{"formula": "GdMn2Si2 (I4/mmm, ThCr2Si2 type, Mn sublattice ordering, approximate)", "source": "experimental", "Néel temperature [K]": 450}
{"formula": "UAs0.35P0.65", "source": "experimental", "Néel temperature [K]": 117}
{"formula": "ZnV2O4 (spinel, collinear order)", "source": "experimental", "Néel temperature [K]": 40}
{"formula": "RbMnF3 (cubic perovskite-related)", "source": "experimental", "Néel temperature [K]": 82}
{"formula": "Dy (helical to paramagnetic)", "source": "experimental", "Néel temperature [K]": 178}
{"formula": "GdBaCo2O5.5 (ferromagnetic to antiferromagnetic transition on cooling, zero field)", "source": "experimental", "Néel temperature [K]": 260}
{"formula": "Cr2O3", "source": "experimental", "Néel temperature [K]": 306}
{"formula": "SmPd3S4 (polycrystal, NaPt3O4 type)", "source": "experimental", "Néel temperature [K]": 2.5}
{"formula": "Er3Ga5O12 (garnet)", "source": "experimental", "Néel temperature [K]": 0.79}
{"formula": "TbRh2Ge2", "source": "experimental", "Néel temperature [K]": 77}
{"formula": "FeBr2 (P-3m1, CdI2 type)", "source": "experimental", "Néel temperature [K]": 14}
{"formula": "BaFe2As2 (spin-density-wave anomaly)", "source": "experimental", "Néel temperature [K]": 140}